[experimental] LiNbO3 (at 1150 nm, in the basal plane): refractive index = 2.2
[experimental] SrSO4 (at 431 nm, celestine, middle principal value, 291 K): refractive index = 1.6
[experimental] Si3N4 (amorphous, film, at 500 nm): refractive index = 2.1
[experimental] LaF3 (at 589 nm, least principal value): refractive index = 1.6
[experimental] BN (F-43m, zincblende, visible range): refractive index = 2.1
[experimental] Na2Ca3Si6O16 (at 589 nm, devitrite, middle principal value): refractive index = 1.6
[experimental] K2Pt(NO2)4Br2 (isomer with Br trans to NO2, least principal value): refractive index = 1.8
[experimental] LiCl (at 589 nm, cubic, 298 K): refractive index = 1.7
[experimental] PbSO4 (Pnma, at 656.3 nm, anglesite, middle principal value, 293 K): refractive index = 1.9
[experimental] MnFe2(PO4)2(OH)2(H2O)8 (at 589 nm, stewartite): refractive index = 1.7
[experimental] MgAlBO4 (at 589 nm, least principal value): refractive index = 1.7
[experimental] Zn0.73Mg0.16Mn0.08Fe0.99(SO4)2.04(OH)0.82(H2O)7 (P21/c, at 589 nm, zincobotryogen, natural crystal, microprobe composition, least principal value): refractive index = 1.5
[experimental] Si (at 500000 nm): refractive index = 3.4
[experimental] CaZrSi3O9(H2O)3 (R32, at 589 nm, calciohilairite, in the basal plane): refractive index = 1.6
[experimental] Na3AsO4(H2O)12 (at 589 nm, middle principal value): refractive index = 1.5
[experimental] Ti (at 400 nm): refractive index = 1.9
[experimental] Y2O3 (film, at 550 nm, electron-beam evaporated): refractive index = 1.8
[experimental] Al2SiO4F2 (at 589 nm, topaz, blue natural gem, least principal value): refractive index = 1.6
[experimental] Ca2B14O20(OH)6(H2O)5 (P21/c, at 589 nm, ginorite, middle principal value): refractive index = 1.5
[experimental] Na2SiO3(H2O)5 (single listed value): refractive index = 1.5
[experimental] Al2O3 (at 700 nm, α, ruby, low Cr concentration): refractive index = 1.8
[experimental] Ca2(UO2)(CO3)3(H2O)11 (Pba2, at 589 nm, liebigite, greatest principal value): refractive index = 1.5
[experimental] SiO2 (at 589 nm, high quartz, in the basal plane): refractive index = 1.5
[experimental] MgCl2(H2O)6 (at 589 nm, bischofite, middle principal value): refractive index = 1.5